Experimental results

[lab-measured] C60 (298 K): heat capacity = 500 J/(mol K)
[lab-measured] TiN (Fm-3m, rock-salt, 298 K): heat capacity = 37.07 J/(mol K)
[lab-measured] Si (Fd-3m, diamond, 298 K): heat capacity = 21.2 J/(mol K)
[lab-measured] Mn (mean over 0 to 100 C, 273 to 373 K): heat capacity = 25.8 J/(mol K)
[lab-measured] CaSO4(H2O)0.5 (298 K): heat capacity = 119 J/(mol K)
[lab-measured] Pb (mean over temperature range, 293 to 373 K): heat capacity = 26 J/(mol K)
[lab-measured] KCl (298 K): heat capacity = 51 J/(mol K)
[lab-measured] Si (Fd-3m, diamond cubic, 300 K): heat capacity = 19.9 J/(mol K)